Reported measurements

- Al2O3 (amorphous, film, effective value, Zn-implanted amorphous layer, 6e16 Zn/cm2, for Zn, 1073 K): diffusion coefficient (measured) 1.6e-15 cm²/s
- Ti (α, chemical diffusion, solid solution range, for V, 973 K): diffusion coefficient (measured) 4.7e-15 cm²/s